Measured properties

When LiCl (Fm-3m, NaCl structure, 303 to 623 K) is measured, the activation energy of ionic conduction is 0.59 eV.
Researchers measured LiBr (polycrystal, high-temperature region, 623 to 773 K) and found that its activation energy of ionic conduction is 1.22 eV.
When H3OUO2AsO4(H2O)3 (for H) is measured, the activation energy of ionic conduction is 0.27 eV.
Researchers measured Na2SiO3 (polycrystal, effective activation energy, for Na) and found that its activation energy of ionic conduction is 1.06 eV.
Researchers measured La0.9Sr0.1Ga0.8Mg0.2O2.85 (ceramic, perovskite, total conductivity, one of two regimes either side of a bend near 600 C, for O) and found that its activation energy of ionic conduction is 0.68 eV.
When Bi0.94K0.06F2.88 (for F) is measured, the activation energy of ionic conduction is 0.32 eV.
When CdF2 (nominally undoped, extrinsic, association region, for F) is measured, the activation energy of ionic conduction is 0.715 eV.
When Li7P3S11 (crystalline, synthesised in DME, for Li) is measured, the activation energy of ionic conduction is 0.395 eV.
When AgCl (cation vacancy contribution, from sigma times T, for Ag, 323 to 523 K) is measured, the activation energy of ionic conduction is 0.97 eV.
When HgI2 (polycrystal, α, 400 to 423 K) is measured, the activation energy of ionic conduction is 0.43 eV.
When NaNO2 (along c, 436 to 463 K) is measured, the activation energy of ionic conduction is 1.15 eV.
When PbCl2 (473 to 613 K) is measured, the activation energy of ionic conduction is 0.3 eV.
When (ThO2)0.95(CaO)0.05 (for O) is measured, the activation energy of ionic conduction is 1.1 eV.
When (HfO2)0.88(CaO)0.12 (for O) is measured, the activation energy of ionic conduction is 1.4 eV.
Researchers measured La0.9Sr0.1Ga0.8Mg0.2O3 (ceramic, high-temperature range, oxygen-deficient, O3-delta, for O) and found that its activation energy of ionic conduction is 0.74 eV.
Researchers measured Ag4I2WO4 (polycrystal, low-temperature region, pressed pellet, for Ag) and found that its activation energy of ionic conduction is 0.06 eV.
When Nd0.58Li0.26TiO3 (perovskite-related, bulk (grain interior), approximate value, for Li) is measured, the activation energy of ionic conduction is 0.3 eV.
When La0.97Ca0.03F2.97 (ceramic, LaF3 type solid solution, for F, 670 to 766 K) is measured, the activation energy of ionic conduction is 0.29 eV.
Researchers measured Gd2Zr2O7 (Fd-3m, ceramic, pyrochlore, intrinsic, bulk, from ln(sigma T), common value for 40-100% Zr, for O, 873 to 1673 K) and found that its activation energy of ionic conduction is 0.8 eV.
Researchers measured KAl11O17 (β-alumina, for K) and found that its activation energy of ionic conduction is 0.27 eV.
When (Li2S)80(P2S5)20 (amorphous, film, film by pulsed laser deposition, 3 um thick, for Li) is measured, the activation energy of ionic conduction is 0.39 eV.
Researchers measured Li6.25La2.75Sr0.25NbZrO12 (ceramic, cubic garnet, total (bulk + grain boundary) conductivity, from sigma*T Arrhenius plot, approximate value common to the series, porous ceramic, for Li, 293 to 373 K) and found that its activation energy of ionic conduction is 0.43 eV.
Researchers measured CsHSO4 (for H) and found that its activation energy of ionic conduction is 0.3 eV.
When Pb0.91Y0.09SnF4.09 (polycrystal, below the inflection at 435-475 K, from σT Arrhenius plot, for F) is measured, the activation energy of ionic conduction is 0.47 eV.
Researchers measured V2O5(H2O)1.8 (hydrous oxide, proton conduction, below 260 K transition, for H) and found that its activation energy of ionic conduction is 0.44 eV.
Researchers measured ThO2 (p(O2) = 1e-8 atm, over 4500 ppm impurities, for O) and found that its activation energy of ionic conduction is 1.13 eV.
Researchers measured KCl (Fm-3m, NaCl structure, 373 to 523 K) and found that its activation energy of ionic conduction is 0.77 eV.
Researchers measured SrF2 (783 to 1073 K) and found that its activation energy of ionic conduction is 1.65 eV.
Researchers measured Cu2Se (Fm-3m, β, Cu+ ion migration, high-temperature phase, for Cu) and found that its activation energy of ionic conduction is 0.14 eV.
When LiI (polycrystal, for Li, 523 to 623 K) is measured, the activation energy of ionic conduction is 0.92 eV.
Researchers measured Al2O3 (α, extrinsic) and found that its activation energy of ionic conduction is 2.47 eV.
Researchers measured KI (anion contribution, for I, 703 to 873 K) and found that its activation energy of ionic conduction is 2.31 eV.